## Li (atomization energy of the metal)
Measured results
cohesive energy: 38.4 kcal/mol

## Th (heat of formation of gaseous atoms)
Measured results
cohesive energy: 135 kcal/mol

## Zn (heat of atomization at 25 C, 298 K)
Measured results
cohesive energy: 31.2 kcal/mol

## LiBr
Measured results
cohesive energy: 149 kcal/mol

## Pd (Fm-3m, fcc, heat of sublimation)
Measured results
cohesive energy: 90 kcal/mol

## Na (298 K)
Measured results
cohesive energy: 26 kcal/mol

## Sn (heat of formation of gaseous atoms)
Measured results
cohesive energy: 72 kcal/mol

## Li (sublimation enthalpy at room temperature, 298 K)
Measured results
cohesive energy: 39 kcal/mol

## Tb
Measured results
cohesive energy: 89.9 kcal/mol

## Ti (enthalpy of atomization)
Measured results
cohesive energy: 112.5 kcal/mol

## Li (sublimation to monatomic vapour, 298 K)
Measured results
cohesive energy: 39 kcal/mol

## Sc (enthalpy of atomization at 298.15 K, 298 K)
Measured results
cohesive energy: 91.2 kcal/mol

## KF (Fm-3m, rock-salt)
Measured results
cohesive energy: 175.8 kcal/mol

## Ni (Fm-3m, fcc)
Measured results
cohesive energy: 101 kcal/mol

## CdO
Measured results
cohesive energy: 148 kcal/mol

## Re (heat of atomization, 300 K)
Measured results
cohesive energy: 187 kcal/mol

## Ir (heat of sublimation, 298 K)
Measured results
cohesive energy: 165 kcal/mol

## Be (sublimation heat at 0 K, 0 K)
Measured results
cohesive energy: 78 kcal/mol

## Au (heat of atomization at 25 C, 298 K)
Measured results
cohesive energy: 88 kcal/mol

## AlF3 (298 K)
Measured results
cohesive energy: 510 kcal/mol

## Sr (enthalpy of atomization at 298.15 K, 298 K)
Measured results
cohesive energy: 39.1 kcal/mol

## Zr (standard enthalpy of sublimation at 298 K, 298.15 K)
Measured results
cohesive energy: 145.4 kcal/mol

## Fe (heat of atomization)
Measured results
cohesive energy: 99.6 kcal/mol

## V (heat of atomization at 25 C, 298 K)
Measured results
cohesive energy: 122.75 kcal/mol